The band gap is 0 eV for PtNb, 0 eV for Ce3PtIn11, 0 eV for LaPt, 0 eV for CePt2Si2, 0 eV for UPt2Sn, 0 eV for CePtSi2, 0 eV for PuRu2, 0 eV for PuGa3, 0 eV for PuPt3 and 3.0 eV for Rb4GeP4S12.